Measured properties

Experiment gives Nb0.95Rh0.05 (77 K) a Vickers hardness of 334 kgf/mm².

Experiments find that Al2O3 (film, CVD coating on cemented carbide tool) has a Vickers hardness of 3100 kgf/mm².

Experiment gives TlAsS2 (lorandite, 30 g load) a Vickers hardness of 39 kgf/mm².

Experiments find that Mo0.9888Ir0.0112 (300 K) has a Vickers hardness of 267 kgf/mm².

Experiments find that TiN (film, PVD tool coating) has a Vickers hardness of 2300 kgf/mm².

Experiments find that Nb0.98Rh0.02 (300 K) has a Vickers hardness of 143 kgf/mm².

Experiment gives Zr0.92Dy0.08O1.96 (polycrystal, tetragonal, arc-melted, 50 g load, nominal composition) a Vickers hardness of 1800 kgf/mm².

Experiment gives Ag3SbS3 (pyrargyrite, perpendicular to cleavage) a Vickers hardness of 71 kgf/mm².

Experiments find that Au0.419Ag0.370Pd0.211 (polycrystal, annealed, composition converted from wt%) has a Vickers hardness of 145 kgf/mm².

Experiment gives ZnO a Vickers hardness of 200 kgf/mm².

Experiment gives Pt0.552Rh0.448 (annealed) a Vickers hardness of 102 kgf/mm².

Experiments find that Np (polycrystal, 99.1% pure, cast) has a Vickers hardness of 355 kgf/mm².

Experiment gives Pd80Si20 (amorphous, metallic glass) a Vickers hardness of 325 kgf/mm².

Experiment gives Pd2As (P2/m, palladoarsenide, average, 20 g load) a Vickers hardness of 326 kgf/mm².

Experiments find that Y3Al5O12 (Ia-3d, (111) face, garnet, Nd-doped) has a Vickers hardness of 1740 kgf/mm².

Experiments find that Ta2Be17 (2.5 kg load, 298 K) has a Vickers hardness of 1120 kgf/mm².

Experiments find that Pt (99.9% purity, 523 K) has a Vickers hardness of 53 kgf/mm².

Experiment gives FeO(OH) (goethite, microcrystalline) a Vickers hardness of 554 kgf/mm².

Experiments find that Pt2FeNi (tetragonal, 50 g load) has a Vickers hardness of 481 kgf/mm².

Experiment gives Cu2FeSnS4 (stannite, natural mineral, 100 g load) a Vickers hardness of 210 kgf/mm².

Experiment gives TaB2 (ceramic, hexagonal) a Vickers hardness of 1700 kgf/mm².

Experiment gives MoS2 (molybdenite, natural mineral, mean, parallel to cleavage) a Vickers hardness of 23 kgf/mm².

Experiments find that Al2O3 (R-3c, corundum) has a Vickers hardness of 1900 kgf/mm².

Experiments find that WC (P-6m2, (0001) face, α-WC, 50 g load) has a Vickers hardness of 2165 kgf/mm².

Experiments find that NbN (fcc) has a Vickers hardness of 1396 kgf/mm².

Experiment gives BeO (approximate, 298 K) a Vickers hardness of 1300 kgf/mm².

Experiments find that Ir (Fm-3m, fcc, annealed) has a Vickers hardness of 220 kgf/mm².

Experiments find that Al2O3 (ceramic, white cutting-tool ceramic, 1 kg load, 10 s, 473 K) has a Vickers hardness of 1650 kgf/mm².

Experiments find that CuCoCrFeNi (polycrystal, fcc, as-printed by laser powder bed fusion, cracked and porous, 298 K) has a Vickers hardness of 183 kgf/mm².

Experiments find that Ti (polycrystal, untreated base metal; same after laser melting in argon) has a Vickers hardness of 200 kgf/mm².

Experiments find that W2B5 (hexagonal) has a Vickers hardness of 2700 kgf/mm².

Experiments find that Zr0.92Ho0.08O1.96 (polycrystal, tetragonal, arc-melted, 50 g load, nominal composition) has a Vickers hardness of 1650 kgf/mm².